| formula | magnetic order, experimental |
|---|---|
| HoRu2Al10 | antiferromagnetic |
| HoFeO3 (Pnma, orthorhombic perovskite, with weak ferromagnetism) | antiferromagnetic |
| Mn1.9Cr0.1Sb (265 K) | antiferromagnetic |
| MnAu3 (orthorhombic) | antiferromagnetic |
| Mn3ZnN | antiferromagnetic |
| MnCO3 (R-3c, slightly canted, weak ferromagnetic moment in basal plane) | antiferromagnetic |
| NdRh2Zn20 (Fd-3m, powder, CeCr2Al20 type) | antiferromagnetic |
| MnSO4 (powder, α, conical spiral structure, 4.2 K) | antiferromagnetic |
| (Cr0.85Mn0.15)2GeC (weak itinerant ferromagnet) | ferromagnetic |
| Pr0.7Ca0.3Mn0.8Cr0.2O3 (Pnma, orthorhombic perovskite) | ferromagnetic |
| Fe3O4 (cubic) | ferrimagnetic |
| GdS (AF2 structure, 4.2 K) | antiferromagnetic |
| EuCu3Mn4O12 (Im-3, A-site-ordered perovskite) | ferrimagnetic |
| NiTa3S6 (P6322) | antiferromagnetic |
| Mn3Ge (non-collinear) | antiferromagnetic |
| Fe5Ge3 (NiAs type) | ferromagnetic |
| Sm3Ni7B2 (P6/mmm) | ferromagnetic |
| Zr0.9Hf0.1Zn2 (cubic Laves phase (MgCu2 type), 4.2 K) | ferromagnetic |
| K2FeF4 (two-dimensional) | antiferromagnetic |
| TlBa2YCu2O7 (polycrystal, Tl1212, tetragonal, as-sintered) | antiferromagnetic |
| Nd0.7Sr0.3MnO3 (low temperature, conducting) | ferromagnetic |
| Dy (at low temperature) | ferromagnetic |
| GdBa2Cu3O7 (Gd moments) | antiferromagnetic |
| Bi0.5Sr0.4Pb0.1Fe0.5Cr0.25Nb0.25O3 (double perovskite) | ferromagnetic |
| GdB4 (P4/mbm, non-collinear) | antiferromagnetic |
| FeO (fcc magnetic ion lattice) | antiferromagnetic |
| CeCuGa3 (I4mm, polycrystal, BaNiSn3 type, incommensurate longitudinal spin density wave) | antiferromagnetic |
| CoV2O4 (Fd-3m, spinel) | ferrimagnetic |
| CoPt3 (Pm-3m, Cu3Au type, ordered state) | ferromagnetic |
| FeRh (Pm-3m, CsCl type, becomes ferromagnetic on heating above room temperature, 298 K) | antiferromagnetic |
| ErFe2Si2 (collinear, + - - + type) | antiferromagnetic |
| KFe11O17 (P63/mmc, β-alumina) | antiferromagnetic |